Measured properties

Experiments find that CaF2 (Fm-3m, fluorite) has an elastic constant C11 of 164 GPa.
Experiments find that Fe (300 K) has an elastic constant C11 of 230 GPa.
Experiment gives Ca an elastic constant C11 of 28 GPa.
Experiment gives NiO (bunsenite, 298 K) an elastic constant C11 of 344.6 GPa.
Experiment gives Bi (R-3m, α-As type) an elastic constant C11 of 63.4 GPa.
Experiments find that Zn (hexagonal, adiabatic, 670 K) has an elastic constant C11 of 133.95 GPa.
Experiments find that CsI (Pm-3m, CsCl type, adiabatic, 286 K) has an elastic constant C11 of 24.62 GPa.
Experiments find that W (Im-3m, bcc, 298 K) has an elastic constant C11 of 522.4 GPa.
Experiments find that Mg (P63/mmc, hcp, 240 K) has an elastic constant C11 of 60.49 GPa.
Experiment gives RbBr (80 K) an elastic constant C11 of 37.25 GPa.
Experiments find that Sc (hcp, 298 K) has an elastic constant C11 of 99.3 GPa.
Experiments find that RbI (Fm-3m, NaCl structure, adiabatic, 298 K) has an elastic constant C11 of 25.83 GPa.